composition	elastic constant C11 (experimental) [GPa]
CaCO3 (R-3c, calcite, 348 K)	144.8